Values from experiment

## Mn
Experimental results
work function: 4.14 eV

## LaB6 (film, evaporated on polycrystalline Re, activated by flashing to 1500 C, 300 K)
Experimental results
work function: 2.536 eV

## Sn
Experimental results
work function: 4.09 eV

## Te
Experimental results
work function: 4.4 eV

## W ((100) face, effective thermionic work function, best estimate from several measurements)
Experimental results
work function: 4.58 eV

## CdTe
Experimental results
work function: 5 eV

## Bi (film, evaporated, ordered state)
Experimental results
work function: 4.31 eV

## Hf (Richardson value)
Experimental results
work function: 3.6 eV

## Fe (zero-temperature intercept of linear fit in T)
Experimental results
work function: 4.31 eV

## Pd (film, equilibrated film, 80-120 A thick)
Experimental results
work function: 5.22 eV

## VSi2 (1400 K)
Experimental results
work function: 3.14 eV

## Ni
Experimental results
work function: 5.21 eV

## Mg (hcp)
Experimental results
work function: 3.66 eV

## ZrO2 (effective work function, 1700 K)
Experimental results
work function: 3.96 eV

## Fe (recommended value for pure surface)
Experimental results
work function: 4.31 eV

## Hf
Experimental results
work function: 3.53 eV

## Au
Experimental results
work function: 5.35 eV

## Ir (film, metal gate)
Experimental results
work function: 5.35 eV

## Tl (polycrystal, α, 298 K)
Experimental results
work function: 3.81 eV

## W (bare, clean surface)
Experimental results
work function: 4.52 eV

## ThO2 (apparent, from Richardson plot)
Experimental results
work function: 2.57 eV

## Fe ((110) face, bcc)
Experimental results
work function: 5.05 eV

## ZnO (film, Al-doped, degenerate transparent conductor (AZO))
Experimental results
work function: 4.1 eV

## LaB6 ((100) face)
Experimental results
work function: 2.77 eV

## Ir
Experimental results
work function: 5.7 eV

## ZnO
Experimental results
work function: 5.1 eV

## LaB6 (effective work function, activated at 1923 K, 1873 K)
Experimental results
work function: 2.86 eV

## Hf (P63/mmc, polycrystal, hcp)
Experimental results
work function: 3.6 eV

## Pd (polycrystal)
Experimental results
work function: 5.55 eV

## Ni (thermionic)
Experimental results
work function: 5.15 eV

## Mo (Im-3m, (111) face, bcc)
Experimental results
work function: 4.55 eV

## C (monolayer, graphene, neutral graphene, approximate)
Experimental results
work function: 4.5 eV